Experimental results

Q: What density has been measured for Ba(H2PO4)2 (Pccn, orthorhombic)?
A: 3.21 g/cm³.

Q: What density has been measured for NaN3 (R-3m, F5_1, trigonal)?
A: 1.846 g/cm³.

Task: give the experimental result for LiCaAlF6 (P-31c, colquiriite, calculated from X-ray cell).
Answer: density 2.95 g/cm³

Task: give the experimental result for As8S9 (C2/c, alacranite, measured specific gravity).
Answer: density 3.43 g/cm³